## Ni
Measured results
heat of fusion: 16.9 kJ/mol

## Rb
Measured results
heat of fusion: 2.195 kJ/mol